Measured properties

Researchers measured S and found that its density is 2.08 g/cm³.
When Ca2Al2SiO7 is measured, the density is 3.04 g/cm³.
When Ba2P2O7 (293 K) is measured, the density is 4.11 g/cm³.
Researchers measured Cu3As (domeykite) and found that its density is 7.81 g/cm³.